{"formula": "BaSi2 (293 to 923 K)", "source": "measured", "linear thermal expansion coefficient [10⁻⁶/K]": 8.2}
{"formula": "FeCr2O4 (Fd-3m, spinel, 373 to 1373 K)", "source": "measured", "linear thermal expansion coefficient [10⁻⁶/K]": 8.2}
{"formula": "GaN (P63mc, wurtzite, approximate, along c, 300 K)", "source": "measured", "linear thermal expansion coefficient [10⁻⁶/K]": 4}
{"formula": "NbC0.50 (hexagonal, 298 to 1273 K)", "source": "measured", "linear thermal expansion coefficient [10⁻⁶/K]": 7.62}
{"formula": "HfMo2O8 (trigonal, along a, 298 to 473 K)", "source": "measured", "linear thermal expansion coefficient [10⁻⁶/K]": -3.1}
{"formula": "ZrC0.97", "source": "measured", "linear thermal expansion coefficient [10⁻⁶/K]": 6.7}
{"formula": "SiC (6H)", "source": "measured", "linear thermal expansion coefficient [10⁻⁶/K]": 4.9}
{"formula": "Al2O3 (ceramic, mean up to the stated temperature)", "source": "measured", "linear thermal expansion coefficient [10⁻⁶/K]": 7.6}